{"formula": "LaIr3B2 (hP6 (CaCu5 type))", "source": "measured", "superconducting temperature [K]": 1.6}
{"formula": "La80Ga20 (amorphous, liquid-quenched)", "source": "measured", "superconducting temperature [K]": 3.8}
{"formula": "NbSe2 (trigonal prismatic polymorph)", "source": "measured", "superconducting temperature [K]": 7.2}
{"formula": "YBa2Cu4O8 (polycrystal)", "source": "measured", "superconducting temperature [K]": 80}
{"formula": "Hg0.8Tl0.2Ba2Ca3Cu4O10.815 (ceramic, oxygen annealed)", "source": "measured", "superconducting temperature [K]": 106}
{"formula": "FeSe (polycrystal, α, approximate; sample contains Fe7Se8 impurity)", "source": "measured", "superconducting temperature [K]": 7}
{"formula": "SrTiO3 (one of two samples)", "source": "measured", "superconducting temperature [K]": 0.33}
{"formula": "La1.94Sr0.06CuO4 (underdoped, after oxygen treatment at 450 C and 10 bar)", "source": "measured", "superconducting temperature [K]": 11}
{"formula": "TaSe3 (approximate)", "source": "measured", "superconducting temperature [K]": 2.2}
{"formula": "YBa1.8La0.2Cu3O7.10 (orthorhombic 1-2-3, zero resistance)", "source": "measured", "superconducting temperature [K]": 82}
{"formula": "Sr0.59K0.41Fe2As1.99 (polycrystal, onset, filament in 0.60 mm Ag/Fe-sheathed tape, K content varies 0.37-0.41)", "source": "measured", "superconducting temperature [K]": 34}
{"formula": "LaBa2Cu3O7 (ceramic, tetragonal, probably oxygen deficient, O7 nominal)", "source": "measured", "superconducting temperature [K]": 48}
{"formula": "TlSr2Ca0.4Lu0.6Cu2O7 (oxygen-annealed, oxygen content 7-delta)", "source": "measured", "superconducting temperature [K]": 68}
{"formula": "Nb0.62Pt0.38", "source": "measured", "superconducting temperature [K]": 4.2}
{"formula": "Pd2ZrAl (Fm-3m, L2_1 Heusler)", "source": "measured", "superconducting temperature [K]": 3.2}
{"formula": "Zr80Sn20 (Pm-3n, A15, quenched)", "source": "measured", "superconducting temperature [K]": 0.92}
{"formula": "Ti0.625Mo0.375 (Im-3m, bcc)", "source": "measured", "superconducting temperature [K]": 2.9}
{"formula": "Nb3Rh", "source": "measured", "superconducting temperature [K]": 2.6}
{"formula": "Yb0.6Ca0.4(Ba0.8Sr0.2)2Cu3O6.714 (ceramic, orthorhombic 1-2-3 type, fully oxygenated)", "source": "measured", "superconducting temperature [K]": 32}
{"formula": "CaLaBa(Cu0.93Fe0.07)3O7 (P4/mmm, polycrystal, tetragonal, fresh sample)", "source": "measured", "superconducting temperature [K]": 39}
{"formula": "TlBa2CaCu2O6.5", "source": "measured", "superconducting temperature [K]": 90}
{"formula": "ErRh4B4 (tetragonal, upper transition, reentrant superconductor)", "source": "measured", "superconducting temperature [K]": 8.7}
{"formula": "NbSe2 (monolayer)", "source": "measured", "superconducting temperature [K]": 3.1}
{"formula": "YBa2Cu3O7 (film, c-axis oriented film on LaAlO3)", "source": "measured", "superconducting temperature [K]": 90}